Experimental results

NiSe (β, NiAs type) by measurement -> unit cell a = 3.661 Å, c = 5.356 Å
K2In2Sb3 (monoclinic) by measurement -> unit cell a = 15.288 Å